By experiment, one obtains for NaAlSi3O8 (P-1, albite, average index) a refractive index of 1.529.

By experiment, one obtains for CaNi(CN)4(H2O)5 (at 589 nm, middle principal value) a refractive index of 1.617.

Measurements on GeS (at 589 nm) yield a refractive index of 3.48.

Measurements on CaCO3 (at 589 nm, vaterite, least principal value) yield a refractive index of 1.55.

Measurements on RbH2PO4 (at 500 nm, in the basal plane) yield a refractive index of 1.5125.

By experiment, one obtains for Fe3Al2Si3O12 (Ia-3d, at 589 nm, almandine) a refractive index of 1.829.

By experiment, one obtains for CaB2(SiO4)2 (at 589 nm, greatest principal value) a refractive index of 1.636.

Measurements on LiFe0.7Mn0.3PO4 (at 589 nm, triphylite, middle principal value) yield a refractive index of 1.695.

Measurements on PbCrO4 (at 589 nm, crocoite, monoclinic, least principal value) yield a refractive index of 2.31.

By experiment, one obtains for RbH2PO4 (at 532.1 nm, along c) a refractive index of 1.4811.

Measurements on CaB2Si2O8 (at 589 nm, danburite, mean of principal indices) yield a refractive index of 1.63.

Measurements on UPCl10 (at 589 nm, least principal value) yield a refractive index of 1.697.

By experiment, one obtains for ThO2 (at 550 nm, probably evaporated film) a refractive index of 1.8.

By experiment, one obtains for KBF4 (at 589 nm, orthorhombic, middle principal value, 298 K) a refractive index of 1.325.

By experiment, one obtains for UO2(NO3)2(H2O)6 (at 589 nm, orthorhombic, middle principal value) a refractive index of 1.497.

By experiment, one obtains for ZnS (F-43m, at 1529.6 nm, sphalerite) a refractive index of 2.284.

Measurements on ZnSe (zincblende) yield a refractive index of 2.7.

By experiment, one obtains for Al0.1Ga0.9N (P63mc, film, at 600 nm, wurtzite, in the basal plane) a refractive index of 2.35.

By experiment, one obtains for CoSi2 (Fm-3m, film, at 620 nm, fluorite, epitaxial MBE film) a refractive index of 2.829.

Measurements on VSi2 (P6222, at 253 nm, C40, along c) yield a refractive index of 2.688.

By experiment, one obtains for KHg(SCN)3 (at 589 nm, greatest principal value) a refractive index of 1.88.

Measurements on InSb (2e+16 carriers per cm³, at 10060 nm, 298 K) yield a refractive index of 3.95.

By experiment, one obtains for Mg3Si4O10(OH)2 (Cc, at 589 nm, talc, least principal value) a refractive index of 1.54.

By experiment, one obtains for Mn7(AsO4)2(OH)8 (P21/c, at 589 nm, allactite, greatest principal value) a refractive index of 1.774.